Values from experiment

[measured] NaBSi3O8 (reedmergnerite): unit cell = a = 7.839 Å, b = 12.373 Å, c = 6.808 Å
[measured] Pt2FeCu (P4/mmm, tulameenite): unit cell = a = 3.902 Å, c = 3.585 Å
[measured] TbFe10Si2 (I4/mmm, ThMn12 type): unit cell = c = 4.747 Å
[measured] (NH4)2MnCl4(H2O)2 (P42/mnm, K2CuCl4(H2O)2 type, tetragonal): unit cell = c = 8.262 Å
[measured] Li3Sb (Fm-3m, β, cubic): unit cell = a = 6.56 Å
[measured] DyB6O9(OH)3 (R3c): unit cell = a = 8.389 Å, c = 20.669 Å
[measured] Al2SiO5 (kyanite, 298 K): unit cell = a = 7.1 Å, c = 5.57 Å
[measured] RbO2 (I4/mmm, tetragonal CaC2 type): unit cell = a = 4.24 Å, c = 7.03 Å